Bandgap
- Zn3Pb3TeP2O14: 4.9 eV
- CuTlTe2: 0.9 eV